compound & method & electron affinity [eV] \\
\hline
SiC (6H, 298 K) & experiment & 3.9 \\
ZnO (conduction band minimum relative to vacuum) & experiment & 4.2 \\
ZnO (P63mc, wurtzite, 298 K) & experiment & 4.6 \\
Cs3Cu2I5 (Pnma) & experiment & 2.7 \\